Laboratory data

Task: give the experimental result for KI (for K-I).
Answer: bond length 3.5 Å

Q: What bond length has been measured for C (tetrahedrally bonded (sp3) form, for C-C)?
A: 1.5 Å.

Q: What bond length has been measured for BaSn0.65Pb2.35 (R-3m, BaPb3 type, shortest Ba contact, mixed Sn/Pb site, for Ba-(Sn,Pb))?
A: 3.6 Å.

Q: What bond length has been measured for In (for In-In)?
A: 3.2 Å.